Laboratory data

Researchers measured WC (P-6m2, WC type, prism plane, indenter long diagonal perpendicular to [0001], in the basal plane, 298 K) and found that its Knoop hardness is 2500 kgf/mm².

Researchers measured W5Si3 (100 g load) and found that its Knoop hardness is 770 kgf/mm².

Researchers measured TlCl (500 g load, <100> and <110> directions) and found that its Knoop hardness is 13 kgf/mm².

When Al2O3 (ceramic, 100 g load, <1% MgO, grain size 3 um) is measured, the Knoop hardness is 1570 kgf/mm².

When NaCl (Fm-3m, halite) is measured, the Knoop hardness is 32 kgf/mm².

Researchers measured BeO (ceramic, 99.5% beryllia, 100 g load) and found that its Knoop hardness is 1200 kgf/mm².

Researchers measured Cr2O3 (rhombohedral) and found that its Knoop hardness is 2900 kgf/mm².

When ZrN (Fm-3m, B1, HK 0.1) is measured, the Knoop hardness is 1510 kgf/mm².